{"formula": "Al (polycrystal, annealed)", "source": "measured", "Vickers hardness [kgf/mm²]": 25}
{"formula": "W2B5", "source": "measured", "Vickers hardness [kgf/mm²]": 2646}
{"formula": "AlCoCrFeNi (polycrystal, bcc, as-printed by laser powder bed fusion, cracked and porous, 298 K)", "source": "measured", "Vickers hardness [kgf/mm²]": 465}
{"formula": "Ru", "source": "measured", "Vickers hardness [kgf/mm²]": 350}
{"formula": "Nb (Im-3m, bcc)", "source": "measured", "Vickers hardness [kgf/mm²]": 40}
{"formula": "BN (cubic)", "source": "measured", "Vickers hardness [kgf/mm²]": 4800}
{"formula": "Al0.3CoCrFeNi (polycrystal, fcc, as-built by direct laser deposition)", "source": "measured", "Vickers hardness [kgf/mm²]": 170}
{"formula": "BeO (P63mc, wurtzite)", "source": "measured", "Vickers hardness [kgf/mm²]": 1500}
{"formula": "VN (HV 0.05 (50 gf load))", "source": "measured", "Vickers hardness [kgf/mm²]": 1560}
{"formula": "Rh0.608Pd0.392 (HV 5)", "source": "measured", "Vickers hardness [kgf/mm²]": 235}
{"formula": "Rh (Fm-3m, fcc, annealed, 298 K)", "source": "measured", "Vickers hardness [kgf/mm²]": 102}
{"formula": "Fe28Mn2Si67Al3 (polycrystal, β-FeSi2, hot-pressed and annealed, 95.2% dense)", "source": "measured", "Vickers hardness [kgf/mm²]": 1129}
{"formula": "Mg91Y5Cu4 (amorphous, rapidly quenched ribbon)", "source": "measured", "Vickers hardness [kgf/mm²]": 140}
{"formula": "TaC (HV 0.05 microhardness)", "source": "measured", "Vickers hardness [kgf/mm²]": 1800}
{"formula": "Pt60Ni15P25 (amorphous)", "source": "measured", "Vickers hardness [kgf/mm²]": 408}
{"formula": "ThC (microhardness, HV 0.05 load)", "source": "measured", "Vickers hardness [kgf/mm²]": 850}
{"formula": "TiN (HV 0.05, 50 gf load)", "source": "measured", "Vickers hardness [kgf/mm²]": 2100}
{"formula": "Ti0.861Fe0.037Al0.102 (β, quenched from beta field, composition converted from nominal wt%)", "source": "measured", "Vickers hardness [kgf/mm²]": 355}
{"formula": "ThSi2 (I41/amd, ThSi2 type (tetragonal))", "source": "measured", "Vickers hardness [kgf/mm²]": 1120}
{"formula": "Eu (bcc, 10 kg load)", "source": "measured", "Vickers hardness [kgf/mm²]": 17}
{"formula": "VC (CVD coating material, average of literature values)", "source": "measured", "Vickers hardness [kgf/mm²]": 2600}
{"formula": "Co60W30B10 (amorphous, metallic glass)", "source": "measured", "Vickers hardness [kgf/mm²]": 1600}
{"formula": "VC (HV 0.05 microhardness)", "source": "measured", "Vickers hardness [kgf/mm²]": 2900}
{"formula": "Dy (hcp)", "source": "measured", "Vickers hardness [kgf/mm²]": 42}
{"formula": "V (polycrystal, electron-beam cast, commercial purity, 300 ppm C)", "source": "measured", "Vickers hardness [kgf/mm²]": 133}
{"formula": "MnO(OH) (manganite, natural mineral, 100 g load)", "source": "measured", "Vickers hardness [kgf/mm²]": 410}
{"formula": "Al2O3 (corundum, microhardness)", "source": "measured", "Vickers hardness [kgf/mm²]": 2800}
{"formula": "Sb (natural mineral, mean)", "source": "measured", "Vickers hardness [kgf/mm²]": 89}
{"formula": "ZrN", "source": "measured", "Vickers hardness [kgf/mm²]": 1500}
{"formula": "WC (hexagonal)", "source": "measured", "Vickers hardness [kgf/mm²]": 2400}
{"formula": "Ba3C60 (amorphous, collapsed fulleride, after treatment at 15 GPa and 900 °C)", "source": "measured", "Vickers hardness [kgf/mm²]": 1700}
{"formula": "Mo2B (film, boride layer grown by boriding the metal)", "source": "measured", "Vickers hardness [kgf/mm²]": 1660}